Reported measurements

PdF4 (powder, orthorhombic) | experimental | unit cell a = 9.339 Å, b = 9.24 Å, c = 5.828 Å
CsBr (Pm-3m, CsCl type, 298 K) | experimental | unit cell a = 4.286 Å
Ba3Mg2Fe24O41 (Z-type hexaferrite) | experimental | unit cell a = 5.88 Å, c = 52.11 Å
NaYSiO4 (olivine-like) | experimental | unit cell c = 6.3 Å
KHgSbS3 (monoclinic) | experimental | unit cell a = 17.084 Å, b = 8.647 Å, c = 8.951 Å
CsH5(PO4)2 | experimental | unit cell a = 10.879 Å, b = 7.768 Å, c = 9.526 Å
Al2(UO2)3(OH)2(PO4)2(OH)4(H2O)10 (phuralumite) | experimental | unit cell a = 13.87 Å, b = 20.79 Å, c = 9.38 Å
AgGaS2 (I-42d, chalcopyrite) | experimental | unit cell a = 5.754 Å, c = 10.3 Å
NbS2 (rhombohedral) | experimental | unit cell a = 3.33 Å, c = 17.91 Å
Cs2ZnGe3Te8 (orthorhombic) | experimental | unit cell a = 8.134 Å, b = 13.114 Å, c = 18.826 Å
Ba3.6Sr0.9Nd9Ti18O54 (ceramic, subcell, ignoring doubled c) | experimental | unit cell c = 3.841 Å
U3Ga5 (Pu3Pd5 type) | experimental | unit cell a = 9.396 Å, b = 7.575 Å, c = 9.387 Å